Experimental results

BaTiO3 | measured | piezoelectric coefficient d31 -34 pC/N